Experiments find that Tl4(CO3)(Pt(CN)4) (tetragonal, X-ray density from measured cell) has a density of 6.14 g/cm³.

Experiment gives (NH4)3H(SO4)2 (letovicite) a density of 1.83 g/cm³.

Experiments find that NaLaP2O7 (Pnma, calculated from X-ray cell) has a density of 3.81 g/cm³.

Experiments find that Si3N4 (amorphous, film, membrane, nominal composition) has a density of 2.4 g/cm³.